{"formula": "Mo4O11.2F0.8 (MoO3 type, shortest of six distances in distorted octahedron, for Mo-O)", "source": "lab-measured", "bond length [Å]": 1.6}
{"formula": "TiO2 (Pbca, brookite, Ti-O(Ic) bond, for Ti-O, 698 K)", "source": "lab-measured", "bond length [Å]": 2}